Measured properties

According to lab measurements, Ni (film, electroplated bright nickel test block, 50 gf load) has a Vickers hardness of 625 kgf/mm². In the laboratory, VC shows a Vickers hardness of 2100 kgf/mm².